| Crystal | Band-gap energy (eV) |
|---|---|
| TiB2 | 0 |
| Mo2NiB2 | 0 |
| Cr3B4 | 0 |
| YbNi2B2C | 0 |